Laboratory data

Experiment gives BaSnO3 (ceramic) a static permittivity of 20.
Experiment gives C (Fd-3m, diamond, at MHz) a static permittivity of 5.6.
Experiments find that NaCl (100 Hz to 1 MHz, 298 K) has a static permittivity of 5.9.
Experiment gives Mg6Si4O10(OH)8 (serpentine, microwave or radio frequency) a static permittivity of 6.1.
Experiments find that Al2O3 (ceramic, 99.9% pure, sintered, at 1 MHz, 298 K) has a static permittivity of 9.8.
Experiments find that NiWO4 (P2/c, ceramic, wolframite, microwave frequency) has a static permittivity of 13.3.
Experiments find that Ba4Sr2Nd8Ti18O54 (pseudo-tungsten-bronze, at microwave frequency) has a static permittivity of 98.
Experiment gives HgO (red, at 100 kHz, 298 K) a static permittivity of 12.6.
Experiments find that Ba0.6Sr0.4TiO3 (film, 10 mol% Mg-doped, at 9.509 GHz, zero bias, on MgO(100)) has a static permittivity of 223.
Experiment gives LiNbO3 (clamped, constant strain, along c) a static permittivity of 26.7.
Experiments find that P (black, E parallel to y axis in cleavage plane, reflectivity extrapolated to zero frequency, along y, 15 K) has a static permittivity of 10.6.
Experiments find that BiAlO3 (ceramic, rhombohedral, 298 K) has a static permittivity of 94.2.
Experiments find that SrS has a static permittivity of 9.4.
Experiments find that ZnAl2O4 (Fd-3m, ceramic, spinel, microwave frequency, sintered at 1450 C) has a static permittivity of 8.5.
Experiments find that Ba1.8Sm4.1333Ti9O26 (ceramic, microwave frequency) has a static permittivity of 74.8.
Experiment gives PbNb2O6 (ceramic, about 93% dense, sintered at 1250 C, 298 K) a static permittivity of 340.